| compound | ordered moment [μB], measured |
|---|---|
| Nd0.55Y0.45MnO3 (c component amplitude of incommensurate cycloid, for Mn, along c, 2 K) | 1.8 |
| NpNiGa5 (canted antiferromagnetic phase, zero field, for Np, 3 K) | 0.8 |
| Y2Fe14B (average over six Fe sites, for Fe) | 2.32 |
| TlFeSe2 (C2/m, moment perpendicular to chain, for Fe) | 2.1 |
| Mn2As (P4/nmm, Cu2Sb (C38) type, A site, for Mn, 298 K) | 3.7 |
| Lu2Fe14B (8j1 site, for Fe, 77 K) | 3.6 |
| MnAu2 (I4/mmm, tetragonal, for Mn, 290 K) | 3.04 |
| ErBa2Cu3O7 (powder, for Er, along b) | 4.8 |
| CoUO4 (Imma, for Co, 4.2 K) | 4.06 |
| PrBa2Cu3O6.97 (saturation, for Pr) | 0.8 |
| YBa2Cu2.7Fe0.3O6.42 (powder, saturation, Cu2 plane site, mixed Cu/Fe, for Cu) | 0.46 |
| Ho (P63/mmc, hcp, ferromagnetic component of conical structure, below 20 K, for Ho, along c) | 1.7 |
| CoCl2 (CdCl2 type, for Co) | 3.1 |
| Bi2CuO4 (very low temperature, for Cu) | 0.63 |
| Ce (for Ce, 4.2 K) | 0.62 |
| Mn1.04Pt0.96 (P4/mmm, CuAuI type, for Mn, 298 K) | 4.2 |